Values from experiment

UO2 (distorted CaF2 type) was studied experimentally, and its melting point equals 3143 K.
InP was studied experimentally, and its melting point equals 1335 K.
H2S was studied experimentally, and its melting point equals 190.25 K.
SnI4 (cubic) was studied experimentally, and its melting point equals 417.7 K.
As measured, Ta (approximate) is found to have a melting point of 3255 K.
As measured, ZrC is found to have a melting point of 3714 K.
As measured, LaSn3 (fcc) is found to have a melting point of 1410 K.
As measured, NiBr2 (sublimes at 1 atm below this temperature) is found to have a melting point of 1236 K.
As measured, K2CrO4 (hexagonal) is found to have a melting point of 1250 K.
As measured, SnI2 is found to have a melting point of 593.15 K.
As measured, Ba3B6Si2O16 is found to have a melting point of 1282 K.
PbTe (cubic) was studied experimentally, and its melting point equals 1198 K.